{"formula": "ZnSb (orthorhombic, for Sb-Sb)", "source": "lab-measured", "bond length [Å]": 2.8}
{"formula": "BaIrO3 (C2/m, 9R, mean over Ir2 octahedron, refined composition BaIrO2.94, for Ir-O)", "source": "lab-measured", "bond length [Å]": 2}
{"formula": "HfSe3 (P21/m, ZrSe3 type, monoclinic, shortest metal-anion distance, for Hf-Se)", "source": "lab-measured", "bond length [Å]": 2.6}
{"formula": "CrI2 (distorted CdI2, four short bonds; two more at 3.24 A, for Cr-I)", "source": "lab-measured", "bond length [Å]": 2.7}
{"formula": "Am (P63/mmc, α-La type, for Am-Am)", "source": "lab-measured", "bond length [Å]": 3.5}
{"formula": "CuF2 (equatorial, elongated octahedron, for Cu-F)", "source": "lab-measured", "bond length [Å]": 1.9}
{"formula": "AgInSe2 (I-42d, chalcopyrite, for In-Se)", "source": "lab-measured", "bond length [Å]": 2.6}
{"formula": "Zn(N2H4)2Cl2 (C2/m, for N-N)", "source": "lab-measured", "bond length [Å]": 1.5}